Values from experiment

According to lab measurements, K (fast shear wave, zero magnetic field, along [110]) has a transverse speed of sound of 1.7 km/s.

In the laboratory, Au (approximate) shows a transverse speed of sound of 1.2 km/s.

According to lab measurements, Pb (isotropic average from elastic moduli, 298 K) has a transverse speed of sound of 0.89 km/s.

In the laboratory, BaMnF4 (orthorhombic, along b, 298 K) shows a transverse speed of sound of 2.1 km/s.

In the laboratory, SrCl2 (Fm-3m, fluorite) shows a transverse speed of sound of 2.1 km/s.

According to lab measurements, Ni (polycrystal, fcc) has a transverse speed of sound of 3 km/s.

In the laboratory, CdSe (in the basal plane) shows a transverse speed of sound of 1.5 km/s.

According to lab measurements, FeAl2O4 (Fd-3m, spinel, polarised along [001], along [110]) has a transverse speed of sound of 5.6 km/s.

In the laboratory, InSb (293 K) shows a transverse speed of sound of 1.9 km/s.

In the laboratory, CaMgSi2O6 (diopside, displacement along [100], along [011]) shows a transverse speed of sound of 4.2 km/s.

According to lab measurements, H2O (ice) has a transverse speed of sound of 2 km/s.